Experimental results

In the laboratory, Ti4AlN3 (2p, for Ti) shows a core-level binding energy of 454.7 eV. According to lab measurements, Na2TiF6 (1s, for Na) has a core-level binding energy of 1071.6 eV. According to lab measurements, Ti2O3 (film, 2p3/2, for Ti) has a core-level binding energy of 457.9 eV. According to lab measurements, Au (4f7/2, pure metal, for Au) has a core-level binding energy of 84 eV.